Laboratory data

| formula | isomer shift [mm/s], measured |
|---|---|
| Cu2FeSnSe4 (relative to BaSnO3 source, for Sn) | 1.65 |
| Sm5Fe2B6 (vs alpha-Fe, Fe3 on R 6c site, for Fe, 80 K) | 0.64 |
| GdCl3 (155Gd, against 155Eu in Pd, for Gd, 4.2 K) | 0.59 |
| K2OsO2(OH)4 (189Os 69.6 keV transition, relative to 189Ir metal source, for Os) | -0.009 |
| Sn2S3 (ottemannite, against SnO2; Sn2+, for Sn, 298 K) | 3.48 |
| LuFe4B (against alpha-Fe, 2c site, for Fe, 77 K) | -0.09 |
| Ta (relative to Ta metal; 181Ta from W in Ta host, for Ta) | -0.074 |
| Sn(SO4)2 (against BaSnO3 at room temperature, sample at liquid nitrogen temperature, for Sn) | 0.02 |
| BaRuO4(H2O) (relative to ruthenium metal, for Ru) | 0.38 |
| Ru(NH3)5(CO)Br2 (relative to Ru metal, for Ru, 4.2 K) | -0.54 |
| Fe2O3 (R-3c, powder, hematite, relative to alpha-Fe, natural sample, for Fe, 298 K) | 0.375 |
| Fe3(PO4)2(H2O)8 (relative to iron metal, Fe site 2, for Fe, 80 K) | 1.34 |
| Fe4(Fe(CN)6)3 (insoluble Prussian blue, high-spin Fe3+ site, relative to sodium nitroprusside, for Fe, 1.6 K) | 0.84 |
| Fe(Fe(CN)6) (high-spin Fe3+ site, relative to Fe metal, for Fe, 77 K) | 0.5 |
| Sr(Sn(OH)3)2(H2O)2 (relative to alpha-Sn, for Sn) | 0.56 |
| Li0.5Cr1.25Fe1.25O4 (ceramic, spinel, against alpha-Fe, octahedral B site, for Fe, 77 K) | 0.39 |
| La2Cu0.995Fe0.005O4 (relative to Fe metal at room temperature; approximate; above 220 K, for Fe) | 0.3 |
| Au2Mn (relative to Au in Pt, for Au, 4.2 K) | 1.5 |
| FeS (P-62c, troilite, relative to room-temperature α-Fe; natural troilite in L5 chondrite, for Fe, 298 K) | 0.7 |
| NpO2 (237Np, against Am metal source, for Np, 4.2 K) | 7.5 |
| FeS2 (Pa-3, pyrite, relative to Fe metal, for Fe) | 0.303 |
| FeNb0.6W0.4O4 (Fe2+ doublet, relative to Rh matrix, for Fe, 300 K) | 0.93 |
| Mo (dilute 181Ta impurity in host metal (181W source), relative to Ta metal absorber, for Ta, 298 K) | -22.5 |
| SrFe3Cr9O19 (12k site, relative to Rh, paramagnetic, for Fe, 295 K) | 0.23 |